Experimental results

By experiment, one obtains for Ca9Si6O18(OH)6(H2O)2 (metajennite, I-centred monoclinic cell) a monoclinic angle β of 100.09 °. By experiment, one obtains for ErCrS3 (monoclinic) a monoclinic angle β of 95.6 °. Measurements on NiCl2(H2O)6 yield a monoclinic angle β of 97.2 °. By experiment, one obtains for NH4Sb2F7 (monoclinic) a monoclinic angle β of 95.71 °. By experiment, one obtains for (NH4)2Fe(SO4)2(H2O)6 (mohrite) a monoclinic angle β of 106.9 °. By experiment, one obtains for Li4HgSn2Se7 (monoclinic, 153 K) a monoclinic angle β of 93.44 °. Measurements on Na2CrO4(H2O)4 (monoclinic) yield a monoclinic angle β of 105.7 °. Measurements on Pt(NH3)2Cl2 yield a monoclinic angle β of 95.53 °. Measurements on K0.5Na0.5NbO3 (monoclinic perovskite, approximate value) yield a monoclinic angle β of 90.3 °. By experiment, one obtains for Na2GeS3 (monoclinic) a monoclinic angle β of 115.24 °. Measurements on Na6Ge2S7 yield a monoclinic angle β of 109.49 °. By experiment, one obtains for K2GaP2 (monoclinic) a monoclinic angle β of 109.4 °. By experiment, one obtains for (Hg2)2(H2PO4)(PO4) a monoclinic angle β of 110.91 °. By experiment, one obtains for Pr2PdGe6 (La2AlGe6 type) a monoclinic angle β of 100.39 °. By experiment, one obtains for CuSO4(H2O)7 (boothite) a monoclinic angle β of 105.5 °. Measurements on RbZn(HSeO3)2Cl (monoclinic) yield a monoclinic angle β of 103.61 °. By experiment, one obtains for Li3GaF6 (β (β-Li3VF6 type)) a monoclinic angle β of 94.7 °. By experiment, one obtains for FeAl2(SO4)4(H2O)22 (halotrichite) a monoclinic angle β of 100.3 °. Measurements on Ca(UO2)2(SiO3OH)2(H2O)5 (uranophane-α) yield a monoclinic angle β of 97.27 °. Measurements on KFe3(FeSi3O10)(OH)2 (ferriannite) yield a monoclinic angle β of 100.07 °. By experiment, one obtains for Te(OH)6(TlH2PO4)2 a monoclinic angle β of 113.38 °. Measurements on Mn(UO2)2(PO4)2(H2O)8 (lehnerite) yield a monoclinic angle β of 90.18 °. Measurements on Sm3Fe24.0Cr5.0H4.2 (powder) yield a monoclinic angle β of 97.11 °. By experiment, one obtains for Pt3Ge (monoclinic) a monoclinic angle β of 135.28 °. Measurements on Nd7O6(BO3)(PO4)2 (monoclinic) yield a monoclinic angle β of 97.18 °. Measurements on MgMoO4 yield a monoclinic angle β of 106.9 °. By experiment, one obtains for Na7Al2Sb5 (monoclinic) a monoclinic angle β of 118 °. By experiment, one obtains for Zn2Fe3(AsO4)3(OH)4(H2O)10 (mapimite) a monoclinic angle β of 107.74 °. Measurements on MgSO4(H2O)6 (hexahydrite) yield a monoclinic angle β of 98.46 °. By experiment, one obtains for Fe4Ti3SbO13(OH) (derbylite) a monoclinic angle β of 104.61 °. Measurements on Na7.23Ag0.77Ge4Se10 (monoclinic) yield a monoclinic angle β of 105.76 °. By experiment, one obtains for SiO2 (RUB-3 (RTH), porosil framework, may contain organic template) a monoclinic angle β of 102.5 °.